According to lab measurements, AlSb has a bulk modulus of 58.2 GPa.
According to lab measurements, Ca3Al2Si3O12 (grossular, 298 K) has a bulk modulus of 172 GPa.
In the laboratory, Mg2SiO4 (Imma, β (wadsleyite), adiabatic, 298 K) shows a bulk modulus of 174 GPa.
In the laboratory, CaCO3 (R-3c, calcite) shows a bulk modulus of 74 GPa.
In the laboratory, DyMnO3 (orthorhombic) shows a bulk modulus of 192 GPa.
In the laboratory, Zr2InC shows a bulk modulus of 127 GPa.
In the laboratory, W (measurement temperature between 1 and 300 K) shows a bulk modulus of 323.2 GPa.
In the laboratory, ZnSe shows a bulk modulus of 64.57 GPa.
According to lab measurements, NaCl (Fm-3m, NaCl structure, 300 K) has a bulk modulus of 24 GPa.
In the laboratory, Mg (polycrystal, 293 K) shows a bulk modulus of 33.2 GPa.
In the laboratory, Nb (bcc) shows a bulk modulus of 169 GPa.
In the laboratory, Mo (Im-3m, bcc, adiabatic, 300 K) shows a bulk modulus of 262 GPa.
In the laboratory, MgAl2O4 (isothermal, isotropic average from single-crystal moduli, 500 K) shows a bulk modulus of 200.8 GPa.
According to lab measurements, Ag (Fm-3m, fcc) has a bulk modulus of 100 GPa.
In the laboratory, TiBe12 (I4/mmm, D2b) shows a bulk modulus of 117 GPa.
According to lab measurements, CaAl2Si2O8 (Ca-feldspar) has a bulk modulus of 85 GPa.
In the laboratory, U (polycrystal, alpha, gamma extruded, 298 K) shows a bulk modulus of 116 GPa.
According to lab measurements, CsCl has a bulk modulus of 16.8 GPa.
In the laboratory, YTe shows a bulk modulus of 67 GPa.
According to lab measurements, NaAlSi3O8 (albite, literature value used as rock-model input) has a bulk modulus of 57.3 GPa.
In the laboratory, LiF (isothermal) shows a bulk modulus of 65.3 GPa.
According to lab measurements, Li has a bulk modulus of 12.1 GPa.
According to lab measurements, PbTe (polycrystal, cubic, polycrystal average from single-crystal data, 293 K) has a bulk modulus of 41 GPa.
According to lab measurements, MoSi2 (I4/mmm, tetragonal, sample density 5.991 g/cm3, about 96% dense) has a bulk modulus of 191.8 GPa.